Values from experiment

By experiment, one obtains for SiC (F-43m, β, zincblende, highest reported value, Hall, 300 K) a hole mobility of 0.002 m²/(V s). Measurements on PbSe (300 K) yield a hole mobility of 0.14 m²/(V s). Measurements on InSb yield a hole mobility of 0.11 m²/(V s). Measurements on ZnSe (intrinsic, 300 K) yield a hole mobility of 0.002 m²/(V s). By experiment, one obtains for SiC (4H) a hole mobility of 0.01 m²/(V s).